compound & method & cohesive energy [kcal/mol] \\
\hline
Nb (heat of atomization, 300 K) & experiment & 173 \\